| Crystal | Band gap (eV) |
|---|---|
| HgEuGeSe4 | 1.97 |
| Cu6GeWSe8 | 1.59 |